Reported measurements

## C (amorphous, film, diamond-like carbon, approximate, hydrogen-free, pulsed laser deposited)
Experimental results
nanoindentation hardness: 60 GPa

## Mo (50 mN load)
Experimental results
nanoindentation hardness: 3.21 GPa